Values from experiment

| composition | monoclinic angle β [°], experimental |
|---|---|
| Na2H2Si4O10(H2O)4 (makatite, synthetic) | 90.64 |
| La6B4N10 (monoclinic) | 90.005 |
| MnO2 (γ) | 90.5 |
| MnCl2(H2O)4 | 99.75 |
| Sr9Ga(PO4)7 (monoclinic) | 132.75 |
| Hg3Se2UCl6 (monoclinic) | 91.88 |
| Mn(H2PO4)2(H2O)2 (P21/n setting) | 94.79 |
| Pb2VO2(SeO3)2Cl (monoclinic) | 111.7 |
| TbO(OH) (monoclinic) | 109 |
| SiO2 (coesite, monoclinic angle, between a and b in unique-axis-c setting) | 120 |
| Pb3Cl4(OH)2 (fiedlerite) | 102.2 |
| Rb2Mg(MoO4)2(H2O)2 (powder) | 111.01 |